{"formula": "AgReO4 (I41/a, scheelite type)", "source": "measured", "unit cell": "a = 5.35 Å"}